Experimental results

## Mg
Lab-measured results
bulk plasmon energy: 10 eV

## KBr
Lab-measured results
bulk plasmon energy: 13 eV